Values from experiment

NdCr2Al20 (Fd-3m, CeCr2Al20 type) by measurement -> Curie temperature 1.7 K
Ni43Mn44Co2Sn11 (Fm-3m, polycrystal, L2_1 austenite, austenitic phase, in 100 Oe) by measurement -> Curie temperature 334 K